By experiment, one obtains for NaCl (Fm-3m, NaCl structure) a bulk modulus of 23.68 GPa. Measurements on V yield a bulk modulus of 157 GPa. By experiment, one obtains for BeO a bulk modulus of 220 GPa. Measurements on FeCO3 (R-3c, siderite) yield a bulk modulus of 117 GPa. Measurements on Cu0.829Zn0.171 (from single-crystal elastic constants, 300 K) yield a bulk modulus of 123.1 GPa. By experiment, one obtains for MgO (Fm-3m, room temperature or extrapolated to static limit) a bulk modulus of 167 GPa. Measurements on Fe0.950Ni0.050 (ε (hcp), high-pressure phase, extrapolated to zero pressure, derivative assumed 4) yield a bulk modulus of 212 GPa. Measurements on Pb (isothermal, 300 K) yield a bulk modulus of 41.8 GPa. Measurements on Ti2O3 (R-3c, α-Al2O3 type, adiabatic, Hill average of single-crystal constants, 296 K) yield a bulk modulus of 207.63 GPa. Measurements on GaN (P63mc, wurtzite) yield a bulk modulus of 207 GPa. Measurements on ZnS (6-coordinate, high-pressure phase) yield a bulk modulus of 103.6 GPa. By experiment, one obtains for SiO2 (amorphous, fused quartz fibre) a bulk modulus of 37 GPa. Measurements on Pd80Si20 (amorphous, metallic glass, derived from measured elastic constants, 298 K) yield a bulk modulus of 160 GPa. By experiment, one obtains for RbI (isothermal) a bulk modulus of 10.532 GPa. By experiment, one obtains for CsI (powder, isothermal) a bulk modulus of 13.3 GPa. By experiment, one obtains for Th (isothermal, 280 K) a bulk modulus of 57.1 GPa.